Reported measurements

[experimental] K2CO3: melting point = 881 °C
[experimental] Ga6Ho (incongruent): melting point = 312 °C
[experimental] AgBiTe2 (NaCl (high-temperature) phase): melting point = 520 °C
[experimental] TlAlCl4: melting point = 297 °C
[experimental] BaF2 (cubic): melting point = 1360 °C
[experimental] Fe (coarsely rounded value): melting point = 1550 °C
[experimental] TaN: melting point = 3200 °C
[experimental] ThO2 (Fm-3m, fluorite, approximate): melting point = 3390 °C
[experimental] Ag3Sn (Cu3Ti type (oP8), incongruent): melting point = 480 °C
[experimental] Na2HPO4(H2O)12: melting point = 35 °C
[experimental] MgO: melting point = 2850 °C
[experimental] MnSiO3 (rhodonite): melting point = 1320 °C